Experimental results

TbB4 (P4/mbm, UB4 type, B(1)-B(3), within octahedron, for B-B) | experimental | bond length 1.8 Å
CuWO3F2 (P21/m, shorter of two Cu-F distances, for Cu-F) | experimental | bond length 2 Å
Ge (tetrahedrally coordinated structure, for Ge-Ge) | experimental | bond length 2.4 Å
TaC (Fm-3m, NaCl type (B1), for Ta-C) | experimental | bond length 2.2 Å
P3N3F6 (Pnma, cyclic trimer, orthorhombic, molecular crystal, for P-F) | experimental | bond length 1.5 Å
Cs4(HNPO2)4(H2O)6 (mean P-O length, for P-O) | experimental | bond length 1.5 Å
Ta (for Ta-Ta) | experimental | bond length 2.9 Å
RuTe2 (Pa-3, pyrite type, for Ru-Te) | experimental | bond length 2.7 Å
FeSb2 (Pnnm, marcasite type, shorter of two Fe-Sb distances, for Fe-Sb) | experimental | bond length 2.6 Å
YBa2Cu3O6.35 (P4/mmm, tetragonal, Cu(2)-O(2) in-plane bond, for Cu-O) | experimental | bond length 1.9 Å
(NH4)2Zn(SO4)2(H2O)6 (P21/c, Tutton salt, shortest of three metal-water distances (M-O9), for Zn-O) | experimental | bond length 2.1 Å
Tl4HgBr6 (two short bonds of distorted octahedron, for Hg-Br) | experimental | bond length 2.5 Å
KNiF3 (perovskite, for K-F) | experimental | bond length 2.8 Å
CaUO4 (R-3m, rhombohedral, shortest U-O bond, for U-O) | experimental | bond length 2 Å
Mn(H2O)6ZnBr4 (Pbam, shortest Zn-Br distance, for Zn-Br) | experimental | bond length 2.4 Å
Bi4Si3O12 (mean over 5 or 6 nearest O, for Bi-O) | experimental | bond length 2.4 Å
Cr5O12 (Pbcn, Cr(VI)-O(2) bond, for Cr-O) | experimental | bond length 1.8 Å
Mg(PO2Cl2)2(POCl3)2 (P-1, P(2)-O(4), POCl3 group, for P-O) | experimental | bond length 1.4 Å
CaWO4 (I41/a, scheelite, for W-O) | experimental | bond length 1.8 Å
LiFePO4 (Pnma, olivine, shortest of distorted tetrahedron, for P-O) | experimental | bond length 1.5 Å
U2AlCu9 (P63/mmc, MgZn2 type, for U-Cu) | experimental | bond length 2.9 Å
Y2TiO5 (Pnma, orthorhombic, mean of 7 Y-O in first shell, for Y-O) | experimental | bond length 2.3 Å
Cu2P2O7 (β, average, terminal O, for P-O) | experimental | bond length 1.5 Å
SrNa2P4O12 (P4/nbm, tetragonal, for Sr-O) | experimental | bond length 2.6 Å